formula	thermal conductivity (experimental) [W/(m K)]
CdTe (300 K)	5.5
CaSO4(H2O)2 (gypsum, 273 K)	1.3